composition, source, unit cell
"EuB6 (Pm-3m, CaB6 type)", experimental, a = 4.175 Å